formula	Schottky barrier for electrons (experimental) [eV]
GaAs (FATFET gate, oxygen-containing evaporated TiN film under Au, ideality factor 1.12, with TiN, 298 K)	0.61
InP (n-type, with Cu, 300 K)	0.44
Si (heavily doped n-type, annealed 300 C, with Mg2Si)	0.52
Ge (collector of metal-base transistor, with Au)	0.45
SiC (P63mc, (0001) face, 4H, annealed at 300 C, with Pd)	1.3
Ga2O3 ((010) face, β, inhomogeneous barrier, with Au, 300 K)	2
CdTe (n-type, highest reported value, with Bi, 300 K)	0.78
SiC (P63mc, 4H, as-deposited contact, zero-bias apparent barrier, with Ni, 298 K)	1.6